{"formula": "PrOF (PbCl2 type, metastable, made at high pressure)", "source": "measured", "unit cell": "a = 3.84 Å, b = 6.32 Å, c = 7.03 Å"}
{"formula": "Bi2Te3 (R-3m, tetradymite-type)", "source": "measured", "unit cell": "a = 4.39 Å, c = 30.502 Å"}
{"formula": "NaIn (Fd-3m, NaTl type)", "source": "measured", "unit cell": "a = 7.3 Å"}
{"formula": "TlTm (Pm-3m, CsCl type, 298 K)", "source": "measured", "unit cell": "a = 3.711 Å"}
{"formula": "Pb6(AsO4)(B(AsO4)4)", "source": "measured", "unit cell": "a = 7.154 Å, c = 9.762 Å"}
{"formula": "Sc2Ti2O7 (Fm-3m)", "source": "measured", "unit cell": "a = 4.904 Å"}
{"formula": "DyGdLuTbY (P63/mmc, hcp)", "source": "measured", "unit cell": "a = 3.64 Å, c = 5.73 Å"}
{"formula": "YGe (powder, CrB type)", "source": "measured", "unit cell": "a = 4.259 Å, b = 10.67 Å, c = 3.932 Å"}
{"formula": "CaB2Si2O8 (danburite, orthorhombic)", "source": "measured", "unit cell": "a = 8.04 Å, b = 8.77 Å, c = 7.74 Å"}
{"formula": "TaC0.50 (α-Ta2C, hexagonal C6 type)", "source": "measured", "unit cell": "a = 3.102 Å, c = 4.94 Å"}
{"formula": "Co (α, hexagonal, 293 K)", "source": "measured", "unit cell": "a = 2.507 Å, c = 4.069 Å"}
{"formula": "ZnAl2S4 (P63mc)", "source": "measured", "unit cell": "a = 3.76 Å, c = 6.14 Å"}
{"formula": "SiO2 (fibrous, orthorhombic)", "source": "measured", "unit cell": "a = 4.72 Å, b = 5.16 Å, c = 8.36 Å"}
{"formula": "Ag2NiFeF7 (orthorhombic weberite type, 298 K)", "source": "measured", "unit cell": "a = 7.345 Å, b = 10.345 Å, c = 7.692 Å"}
{"formula": "Al2Si2O5(OH)4 (livesite (fireclay mineral), disordered layer stacking)", "source": "measured", "unit cell": "a = 5.1 Å, b = 8.9 Å, c = 7.4 Å"}
{"formula": "Mn(NH3)6I2 (Fm-3m, K2PtCl6 type)", "source": "measured", "unit cell": "a = 11.04 Å"}
{"formula": "K2ThF6 (P-62m, β1)", "source": "measured", "unit cell": "a = 6.579 Å, c = 3.824 Å"}
{"formula": "Cu2FeGeSe4 (tetragonal)", "source": "measured", "unit cell": "a = 5.601 Å"}
{"formula": "Cu2S (chalcocite, orthorhombic)", "source": "measured", "unit cell": "a = 11.82 Å, b = 27.05 Å, c = 13.43 Å"}
{"formula": "AlP (F-43m, zincblende, 77 K)", "source": "measured", "unit cell": "a = 5.466 Å"}
{"formula": "CaAl2Si6O16(H2O)4 (powder, yugawaralite)", "source": "measured", "unit cell": "a = 6.728 Å, b = 14.007 Å, c = 10.056 Å"}
{"formula": "CdAl2Se4 (Fd-3m, spinel, metastable high-pressure phase)", "source": "measured", "unit cell": "a = 10.77 Å"}
{"formula": "HgBa2Ca2Cu3O8 (P4/mmm, Hg-1223)", "source": "measured", "unit cell": "a = 3.853 Å"}
{"formula": "Ti0.55Rh0.45 (P4/mmm, CuAu type)", "source": "measured", "unit cell": "a = 4.27 Å, c = 3.33 Å"}
{"formula": "TlMnF3 (Pm-3m, cubic perovskite, 298 K)", "source": "measured", "unit cell": "a = 4.248 Å"}
{"formula": "Sn (grey, 293 K)", "source": "measured", "unit cell": "a = 6.49 Å"}
{"formula": "Rb1.48Na0.45H0.07ZrSi3O9(H2O)0.53 (R3, hilairite type, doubled c, Rb-exchanged hilairite, 90 C exchange, 298 K)", "source": "measured", "unit cell": "a = 10.474 Å, c = 15.543 Å"}
{"formula": "Nd(Co0.67Fe0.33)9Si2 (I41/amd, polycrystal, BaCd11-derived tetragonal, along a)", "source": "measured", "unit cell": "a = 9.885 Å"}
{"formula": "NaCrF4 (NaNbO2F2 type)", "source": "measured", "unit cell": "a = 7.862 Å, b = 5.328 Å, c = 7.406 Å"}
{"formula": "Tl2Ca2Ba2Cu3O10 (Tl-2223, tetragonal, nominal oxygen content, not determined)", "source": "measured", "unit cell": "c = 35.9 Å"}
{"formula": "PbSnBi4S8 (orthorhombic)", "source": "measured", "unit cell": "a = 21.78 Å, b = 7.52 Å, c = 4.2 Å"}
{"formula": "La (α (hcp'))", "source": "measured", "unit cell": "a = 3.76 Å, c = 12.143 Å"}